Another example is Bi2O2NCN, with a band gap of approximately 1.8 eV.

C (diamond)'s band gap is 5.47 eV.